Laboratory data

[measured] GaAs (acceptor, Co3+/Co2+, for Co): defect level above the valence band = 0.16 eV
[measured] Si (labelled A (hole trap), implanted impurity, for Ir): defect level above the valence band = 0.24 eV